Q: What unit cell has been measured for Mg6Al2(OH)16CO3(H2O)4?
A: a = 6.14 Å, c = 46.24 Å.

Q: What unit cell has been measured for Ag2S (Im-3m, argentite)?
A: a = 4.91 Å.

Task: give the experimental result for NdTm3S6 (monoclinic, unique axis c (gamma angle given)).
Answer: unit cell a = 10.86 Å, b = 11.17 Å, c = 3.92 Å

Q: What unit cell has been measured for Al71.5Cu8.5Ru20 (1/0 cubic approximant)?
A: a = 7.7 Å.

Task: give the experimental result for CsCl.
Answer: unit cell a = 4.123 Å

Q: What unit cell has been measured for HoMn2 (Fd-3m, C15)?
A: a = 7.543 Å.

Q: What unit cell has been measured for Ta2O5 (β-orthorhombic (low-temperature))?
A: b = 3.66 Å.

Q: What unit cell has been measured for Pb5(AsO4)3Cl (apatite)?
A: a = 10.26 Å, c = 7.44 Å.

Task: give the experimental result for Pb2(UO2)TeO6 (markcooperite).
Answer: unit cell a = 5.722 Å, b = 7.748 Å, c = 7.889 Å

Q: What unit cell has been measured for Y0.24Al2.00Si9.46O1.44N14.56 (α-sialon (α-Si3N4 type), trigonal)?
A: a = 7.803 Å, c = 5.695 Å.

Q: What unit cell has been measured for Ba4Zr3S10 (orthorhombic)?
A: a = 7.031 Å.

Task: give the experimental result for MgY (Pm-3m, CsCl type).
Answer: unit cell a = 3.76 Å